Reported measurements

Q: What density has been measured for Al2O3 (R-3c, ruby, ruby, 0.05 wt% Cr, 293 K)?
A: 3.98 g/cm³.

Q: What density has been measured for PbMo6S7 (rhombohedral Chevrel phase, X-ray density from lattice constants)?
A: 5.99 g/cm³.

Q: What density has been measured for CaMg(CO3)2 (R-3, dolomite, given as specific gravity)?
A: 2.87 g/cm³.

Task: give the experimental result for TaC (Fm-3m, rock-salt).
Answer: density 14.4 g/cm³

Q: What density has been measured for SiO2 (C2/c, α-moganite)?
A: 2.59 g/cm³.

Task: give the experimental result for Mg (P63/mmc, hcp, 99.9% Mg, 291 K).
Answer: density 1.737 g/cm³

Q: What density has been measured for La2Be2O5 (C2/c, monoclinic)?
A: 6.061 g/cm³.

Q: What density has been measured for Si3N4 (P63/m, β)?
A: 3.21 g/cm³.

Q: What density has been measured for V (bc cubic, 293 K)?
A: 6 g/cm³.

Task: give the experimental result for NaBr (Fm-3m, rock salt, X-ray density, 295 K).
Answer: density 3.205 g/cm³

Task: give the experimental result for MgFe2O4 (Fd-3m, magnesioferrite, X-ray density).
Answer: density 4.51 g/cm³

Q: What density has been measured for UN2 (cubic, theoretical (full) density)?
A: 11.73 g/cm³.

Q: What density has been measured for K3B3O6(H2O)4 (X-ray density)?
A: 2.24 g/cm³.

Task: give the experimental result for H2O (ice, 263 K).
Answer: density 0.919 g/cm³

Q: What density has been measured for Nd (at STP)?
A: 6.96 g/cm³.

Task: give the experimental result for SbF3 (Ama2, calculated from X-ray cell).
Answer: density 4.43 g/cm³

Q: What density has been measured for SrHI (P4/nmm, PbClF type, 298 K)?
A: 4.43 g/cm³.

Task: give the experimental result for Tl2Ba2CaCu2O8 (2212, theoretical density of ideal crystal).
Answer: density 7.46 g/cm³

Task: give the experimental result for K2MnCl6 (Fm-3m, powder, K2PtCl6 type, X-ray density).
Answer: density 2.56 g/cm³

Q: What density has been measured for Co3(AsO4)2(H2O)8 (erythrite, natural mineral, specific gravity)?
A: 3 g/cm³.

Q: What density has been measured for Sr (293 K)?
A: 2.63 g/cm³.

Q: What density has been measured for NbC?
A: 7.788 g/cm³.

Task: give the experimental result for Ca11(SiO4)4O2S (jasmundite, tetragonal).
Answer: density 3.03 g/cm³

Q: What density has been measured for Ca9Si6O18H2(OH)8(H2O)6 (jennite, natural, Crestmore specimen)?
A: 2.32 g/cm³.

Q: What density has been measured for N (solid, frozen solid)?
A: 1.03 g/cm³.

Task: give the experimental result for Mg2SiO4 (forsterite, synthetic, cobalt-doped).
Answer: density 3.26 g/cm³

Task: give the experimental result for Rh4Si5 (monoclinic).
Answer: density 7.26 g/cm³

Task: give the experimental result for Nd2(SO4)3(H2O)8 (X-ray density).
Answer: density 2.86 g/cm³

Task: give the experimental result for PbWO4 (stolzite, calculated from X-ray cell).
Answer: density 8.4 g/cm³

Q: What density has been measured for ZnGa2Se4 (defect chalcopyrite, structure assignment marked uncertain)?
A: 5.21 g/cm³.

Task: give the experimental result for SnTe (Fm-3m, B1).
Answer: density 6.478 g/cm³

Q: What density has been measured for LaMg2?
A: 3.677 g/cm³.